Experimental results

## CuIn5Se8 (F-43m, film, sphalerite, cubic sphalerite subcell, spray pyrolysis)
Lab-measured results
unit cell: a = 5.8 Å

## N2H5BF4
Lab-measured results
unit cell: a = 14.006 Å, b = 5.316 Å, c = 12.387 Å

## CdCr2Se4 (Fd-3m, spinel, 298 K)
Lab-measured results
unit cell: a = 10.75 Å

## Ni60.2P2.3Sn37.5 (P63/mmc, Ni3Sn2 HT, InNi2 type, composition by EDX/WDS, annealed at 850 C)
Lab-measured results
unit cell: a = 4.078 Å, c = 5.173 Å

## Sm12B11O31F7 (triclinic)
Lab-measured results
unit cell: a = 7.513 Å, b = 7.552 Å, c = 13.517 Å

## Te(OH)6(Na3P3O9)2(H2O)6 (P63/m)
Lab-measured results
unit cell: a = 11.67 Å, c = 12.12 Å

## HfN0.74 (Fm-3m, B1)
Lab-measured results
unit cell: a = 4.524 Å

## DyNiSn (TiNiSi type)
Lab-measured results
unit cell: a = 7.112 Å, b = 4.439 Å, c = 7.656 Å

## Pr2CuO4 (I4/mmm, T')
Lab-measured results
unit cell: a = 3.948 Å

## V5SiB2 (I4/mcm, powder, T2)
Lab-measured results
unit cell: a = 5.81 Å, c = 10.79 Å

## LaO0.86F0.14FeAs
Lab-measured results
unit cell: a = 4.02 Å

## V0.985Al0.015O2 (T (triclinic), triclinic C-centred cell, 173 K)
Lab-measured results
unit cell: a = 9.065 Å, b = 5.749 Å, c = 4.521 Å

## HAl(UO2)4(PO4)4(H2O)32 (tetragonal)
Lab-measured results
unit cell: a = 6.97 Å, c = 26.43 Å

## Na0.95MoO3 (Pm-3m)
Lab-measured results
unit cell: a = 3.851 Å

## Gd6Si2.5S14 (Dy6Ge2.5S14 type)
Lab-measured results
unit cell: a = 9.87 Å, c = 5.71 Å

## Ca2UO5
Lab-measured results
unit cell: a = 7.914 Å, b = 5.442 Å, c = 11.45 Å